Values from experiment

When NaPF6(H2O) (orthorhombic) is measured, the density is 2.369 g/cm³.
Researchers measured Ca6(SiO4)(Si2O7)(OH)2 (dellaite) and found that its density is 2.97 g/cm³.
When Er (hexagonal, 123 K) is measured, the density is 9.1012 g/cm³.
Researchers measured Ca2MgSi2O7 (P-421m, akermanite, calculated from X-ray cell) and found that its density is 2.922 g/cm³.
Researchers measured Rb2MoO4 and found that its density is 3.85 g/cm³.
Researchers measured K2CO3 (293 to 298 K) and found that its density is 2.42 g/cm³.
Researchers measured Fe2Zr and found that its density is 7.7 g/cm³.
When Pr (dhcp, 297 K) is measured, the density is 6.773 g/cm³.
Researchers measured Cu2Ba14In4N7 (monoclinic, from X-ray cell) and found that its density is 5.481 g/cm³.
Researchers measured Ca2(BN2)F (orthorhombic, from X-ray cell) and found that its density is 2.745 g/cm³.
Researchers measured Na2B4O7 (amorphous) and found that its density is 2.367 g/cm³.
When K3Co(CN)6 (monoclinic) is measured, the density is 1.906 g/cm³.
Researchers measured ZrO2 (tetragonal, high-temperature phase) and found that its density is 6.1 g/cm³.
Researchers measured BaCa4Si16O36(OH)2(H2O)10 (macdonaldite) and found that its density is 2.27 g/cm³.
When HAl(UO2)4(PO4)4(H2O)40 (P42/n, uranospathite, X-ray density) is measured, the density is 2.49 g/cm³.
When Al(NO3)3(H2O)9 (monoclinic) is measured, the density is 1.72 g/cm³.